Reported measurements

In the laboratory, Au (approximate value, for Au) shows an activation energy of diffusion of 1.9 eV.